In the laboratory, AlCl3(H2O)6 (298 K) shows a formation enthalpy of -2680 kJ/mol.
According to lab measurements, MgCl2 (298 K) has a formation enthalpy of -640.38 kJ/mol.
In the laboratory, MgCl2 shows a formation enthalpy of -631.2 kJ/mol.
In the laboratory, CoSn (298 K) shows a formation enthalpy of -30.1 kJ/mol.
According to lab measurements, NbCr2 has a formation enthalpy of -20.9 kJ/mol.
According to lab measurements, TlCl3 (YCl3 type) has a formation enthalpy of -315 kJ/mol.
In the laboratory, TiC (Fm-3m, NaCl type, 298 K) shows a formation enthalpy of -185 kJ/mol.
In the laboratory, LiNO3 (298 K) shows a formation enthalpy of -482.3 kJ/mol.
According to lab measurements, CaMg(CO3)2 (R-3, dolomite, 298.15 K) has a formation enthalpy of -2333 kJ/mol.
According to lab measurements, VC (Fm-3m, NaCl type) has a formation enthalpy of -100.9 kJ/mol.
In the laboratory, Rh2S3 (298 K) shows a formation enthalpy of -262.8 kJ/mol.
According to lab measurements, YI3 (298 K) has a formation enthalpy of -598 kJ/mol.
In the laboratory, POBr3 (298 K) shows a formation enthalpy of -447.3 kJ/mol.
In the laboratory, AlCl3(H2O)6 (trigonal, 298.15 K) shows a formation enthalpy of -2693 kJ/mol.
According to lab measurements, MgF2 (P42/mnm, sellaite, 298 K) has a formation enthalpy of -1102 kJ/mol.
In the laboratory, MgO shows a formation enthalpy of -601.6 kJ/mol.
According to lab measurements, CaSiO3 (pseudowollastonite, 298 K) has a formation enthalpy of -1629.5 kJ/mol.
In the laboratory, SrF2 (298 K) shows a formation enthalpy of -1214.6 kJ/mol.
In the laboratory, HgSe shows a formation enthalpy of -54.023 kJ/mol.
In the laboratory, PuCl3 (298 K) shows a formation enthalpy of -949.4 kJ/mol.
In the laboratory, Hg2SO4 (298 K) shows a formation enthalpy of -743.58 kJ/mol.
In the laboratory, OsS2 (Pa-3, cubic, 298 K) shows a formation enthalpy of -147.7 kJ/mol.
According to lab measurements, CaSe (cubic, 298 K) has a formation enthalpy of -368.2 kJ/mol.
In the laboratory, Al0.2Fe0.8 (α, 298 K) shows a formation enthalpy of -11 kJ/mol.